Reported measurements

By experiment, one obtains for BaAl4 (congruent) a melting point of 1104 °C.

By experiment, one obtains for CuInSiSe4 a melting point of 836 °C.

By experiment, one obtains for La7Ni3 (P63mc, Th7Fe3 type) a melting point of 530 °C.

By experiment, one obtains for CuMoO4 a melting point of 820 °C.